Measured properties

SiC (ceramic, sintered, typical of literature values, 293 to 1273 K) by measurement -> linear thermal expansion coefficient 4.5 10⁻⁶/K